Reported measurements

Task: give the experimental result for MnAu2 (spiral, k along c; metamagnetic).
Answer: magnetic order antiferromagnetic

Q: What magnetic order has been measured for CrBr3 (monolayer)?
A: ferromagnetic.

Task: give the experimental result for USb (Fm-3m, NaCl type, type I triple-k structure).
Answer: magnetic order antiferromagnetic

Task: give the experimental result for (NH3)K2RbC60 (powder).
Answer: magnetic order antiferromagnetic

Q: What magnetic order has been measured for CoF3 (R-3c, VF3 type)?
A: antiferromagnetic.

Task: give the experimental result for FeRh (Pm-3m, CsCl, first-order transition to ferromagnetic near 350 K).
Answer: magnetic order antiferromagnetic

Q: What magnetic order has been measured for Ga0.97Mn0.03As (film)?
A: ferromagnetic.

Q: What magnetic order has been measured for TbVO3 (C-type order of V moments)?
A: antiferromagnetic.

Task: give the experimental result for Na5Fe2CoF14 (chiolite type).
Answer: magnetic order ferrimagnetic

Q: What magnetic order has been measured for Fe2O3 (α, moments parallel to c axis below 260 K)?
A: antiferromagnetic.

Task: give the experimental result for K2CoF4 (two-dimensional Ising).
Answer: magnetic order antiferromagnetic

Q: What magnetic order has been measured for MnCoGe (P63/mmc, Ni2In type)?
A: ferromagnetic.

Q: What magnetic order has been measured for PbFe12O19 (M type)?
A: ferrimagnetic.

Task: give the experimental result for SrFe12O19 (hexagonal ferrite).
Answer: magnetic order ferrimagnetic

Task: give the experimental result for CrPS4.
Answer: magnetic order antiferromagnetic

Task: give the experimental result for CuSiO2(OH)2 (dioptase).
Answer: magnetic order antiferromagnetic